CeGa2
Energy gap: 0 eV

CeCu2Ge2
Energy gap: 0 eV

CePt2Si2
Energy gap: 0 eV

cerium monosilicide (CeSi)
Energy gap: 0 eV